Experimental results

composition, source, piezoelectric coefficient d26 [pC/N]
"SiO2 (quartz, Y-cut, thickness shear)", experimental, 4.4
"SiO2 (quartz, right-handed quartz, class 32)", experimental, 4.6
"SiO2 (quartz, Y cut, thickness shear)", experimental, 4.4